- SrSO4 (celestite, 298 K): elastic constant C22 (experimental) 106 GPa
- CaSO4(H2O)2 (gypsum): elastic constant C22 (experimental) 65.2 GPa
- ScAlO3 (orthorhombic perovskite, orthorhombic axes, Pbnm setting): elastic constant C22 (experimental) 420 GPa
- CaSO4 (orthorhombic, 298 K): elastic constant C22 (experimental) 184.5 GPa
- KAl3Si3O10(OH)2 (muscovite, 298 K): elastic constant C22 (experimental) 178.4 GPa
- U: elastic constant C22 (experimental) 199 GPa
- Mg2SiO4 (forsterite (olivine), 298 K): elastic constant C22 (experimental) 200 GPa
- Mg0.8Fe0.2SiO3 (orthorhombic pyroxene, 298 K): elastic constant C22 (experimental) 160.5 GPa
- Al2SiO4F2 (topaz): elastic constant C22 (experimental) 349 GPa
- NaNH4SeO4(H2O)2 (orthorhombic, 293 K): elastic constant C22 (experimental) 33.79 GPa
- Mg1.8Fe0.2SiO4 (olivine, 700 K): elastic constant C22 (experimental) 184.6 GPa
- Mg1.8Fe0.2SiO4 (olivine, 298 K): elastic constant C22 (experimental) 196 GPa
- Zn4Si2O7(OH)2(H2O) (hemimorphite, 298 K): elastic constant C22 (experimental) 147 GPa
- Fe2SiO4 (fayalite (olivine), adiabatic, recommended values, 298 K): elastic constant C22 (experimental) 168 GPa
- U (α, 298 K): elastic constant C22 (experimental) 198.57 GPa
- CaMgSi2O6 (diopside, 298 K): elastic constant C22 (experimental) 175 GPa
- CaSO4 (anhydrite, 298 K): elastic constant C22 (experimental) 185 GPa
- (NH4)2BeF4 (290 K): elastic constant C22 (experimental) 23.77 GPa
- CoSO4(H2O)7 (monoclinic, unique axis along z): elastic constant C22 (experimental) 37.1 GPa
- Mg0.8Fe0.2SiO3 (orthorhombic (bronzite)): elastic constant C22 (experimental) 160.5 GPa
- Mg1.84Fe0.16SiO4 (olivine): elastic constant C22 (experimental) 197.6 GPa